Experimental results

Task: give the experimental result for Pb0.988(Ti0.48Zr0.52)0.976Nb0.024O3 (ceramic, poled).
Answer: piezoelectric coefficient e15 12 C/m²